compound, source, heat capacity [J/(mol K)]
"FeS2 (Pa-3, pyrite, 298 K)", experimental, 61.4
"Ho2O3 (Ia-3, 298 K)", experimental, 115
PbO, experimental, 47.52
BeO, experimental, 25.64
Mn3ZnC (302 K), experimental, 140.2
"Au (commercial high purity, 298 K)", experimental, 25.8
"Cu (mean value, about room temperature to 100 C)", experimental, 25.3
Sm, experimental, 30